## Si0.8Ge0.2P0.02 (polycrystal, 2.2e+20 carriers per cm³, lattice part, n-type, nanostructured, hot pressed, 10-20 nm grains, 300 K)
Experimental results
thermal conductivity: 1.8 W/(m K)

## Gd (300 K)
Experimental results
thermal conductivity: 9.3 W/(m K)

## Pt (1473 K)
Experimental results
thermal conductivity: 89 W/(m K)

## Cu (RRR=100, 300 K)
Experimental results
thermal conductivity: 396 W/(m K)

## V3Si (293 K)
Experimental results
thermal conductivity: 13 W/(m K)

## Cu (average over an unstated temperature range, not a room-temperature value)
Experimental results
thermal conductivity: 414 W/(m K)

## CaCO3 (calcite, 298 K)
Experimental results
thermal conductivity: 3.3 W/(m K)

## Bi2Te3 (heavily doped thermoelectric material, total conductivity, 475 K)
Experimental results
thermal conductivity: 2.1 W/(m K)

## Ag (573 K)
Experimental results
thermal conductivity: 407 W/(m K)

## ZrO2 (at theoretical density, 373 K)
Experimental results
thermal conductivity: 1.9 W/(m K)

## Sb (R-3m, rhombohedral, 298 K)
Experimental results
thermal conductivity: 24 W/(m K)

## ZnSb (thermoelectric material)
Experimental results
thermal conductivity: 1.6 W/(m K)

## CaF2 (along [100], 150 K)
Experimental results
thermal conductivity: 22 W/(m K)

## NaCl (polycrystal, rock salt, rock salt pressed at 8,000 atm, 273 K)
Experimental results
thermal conductivity: 6.3 W/(m K)

## ThO2 (sample density 568.7 lbm/ft3, 400 K)
Experimental results
thermal conductivity: 10 W/(m K)

## Si3N4 (ceramic, hot-pressed, typical value, 873 K)
Experimental results
thermal conductivity: 22 W/(m K)